Measurements on ZnSe (300 K) yield an electronic permittivity of 6.1.

Measurements on KBr (at 5 K or lower, 5 K) yield an electronic permittivity of 2.4.

Measurements on CsF (low temperature) yield an electronic permittivity of 2.2.

By experiment, one obtains for InN (P63mc, film, wurtzite, n-type, highest value among samples, extrapolated to zero photon energy, in the basal plane) an electronic permittivity of 7.8.

By experiment, one obtains for GaSb (table mostly at 300 K) an electronic permittivity of 14.

Measurements on GeSe (along c, 298 K) yield an electronic permittivity of 14.

By experiment, one obtains for GaAs (semi-insulating, 10^9 ohm cm, 298 K) an electronic permittivity of 11.

Measurements on InAs yield an electronic permittivity of 12.

By experiment, one obtains for AgInTe2 (I-42d, chalcopyrite, along c) an electronic permittivity of 6.4.

Measurements on GaN (P63mc, wurtzite, along c) yield an electronic permittivity of 5.4.

By experiment, one obtains for NaF (low temperature) an electronic permittivity of 1.8.

Measurements on CsBr yield an electronic permittivity of 2.8.

Measurements on Nd2S3 (I-43d, γ, Th3P4-defect structure) yield an electronic permittivity of 7.

Measurements on InSb (F-43m, zincblende, 4 K) yield an electronic permittivity of 16.

By experiment, one obtains for MgO (from n squared) an electronic permittivity of 3.

By experiment, one obtains for Cr2O3 (R-3c, corundum, along c) an electronic permittivity of 6.1.

By experiment, one obtains for CdGeP2 (I-42d, chalcopyrite, along c) an electronic permittivity of 9.9.

By experiment, one obtains for InAs (300 K) an electronic permittivity of 12.

Measurements on KBr (squared refractive index extrapolated from visible to infinite wavelength) yield an electronic permittivity of 2.4.

By experiment, one obtains for HfO2 (from refractive index squared) an electronic permittivity of 4.

Measurements on LaCl3 (hexagonal, in the basal plane) yield an electronic permittivity of 3.7.

By experiment, one obtains for SrO (square of refractive index) an electronic permittivity of 3.3.

Measurements on KI (square of refractive index) yield an electronic permittivity of 2.7.

Measurements on GaSb (300 K) yield an electronic permittivity of 14.